composition	bond length (experimental) [Å]
Fe (Im-3m, δ, bcc, for Fe-Fe, 1781 K)	2.5458
LiNi0.65Co0.15Mn0.2O2 (R-3m, 3a site, average over mixed cations, for Ni-O)	1.973
Mg28Ge10O48 (Pbam, Mg(3)-O(1), for Mg-O)	2.101
ZnGeN2 (Pna21, wurtzite-related, mean of 4 bonds, for Ge-N)	1.89
Cr2AlC (H-AlCCr2 type, hP8, for Cr-Al)	2.67
OsSb2 (Pnnm, powder, marcasite, four of the six bonds, for Os-Sb)	2.639
CoNb3S6 (P6322, ordered 2s-NbS2 type, Nb(1) site, for Nb-S)	2.47
As (arsenic type, for As-As)	2.5
Cs2S6 (2nd bond along S6 chain, for S-S)	2.1
BaSO4 (Pnma, baryte, mean over sulphate tetrahedron, for S-O)	1.472
Ni2P2O7 (α, mean over all PO4 tetrahedra, for P-O)	1.55
IrSb3 (Im-3, CoAs3 type (skutterudite), for Ir-Sb)	2.613
Mg2SiO4 (Pnma, forsterite, mean over Mg(1) octahedron, for Mg-O, 1323 K)	2.125
Ba2TeO (average, coordination number 1, for Ba-O)	2.45
FeBr2 (CdX2 type (layered), for Fe-Br)	2.636
PbAs2S4 (scleroclase, As(II) site, shortest, for As-S)	2.36
PbMo6S8 (shorter intracluster distance, for Mo-Mo)	2.679
Cs2GeP4O13 (P-1, Cs2TiP4O13 type, P1 site, shortest (terminal) bond, for P-O)	1.465
Pb5Sb8S17 (plagionite, shortest bond, second Sb site, for Sb-S)	2.44
PbMo6S8 (R-3, rhombohedral, shortest distance from M atom in site 1, for Pb-S)	2.796
PtI3 (mean, Pt(IV) site, for Pt-I)	2.685
BaCrO3 (P63/mmc, 4H, average, for Ba-O)	2.87
TiC (NaCl type, for Ti-C)	2.16
Eu (for Eu-Eu, 298 K)	3.969